What is the bandgap of EuSe? It is around 1.8 eV. The bandgap in Li2EuGeS4 amounts to 2.54 eV.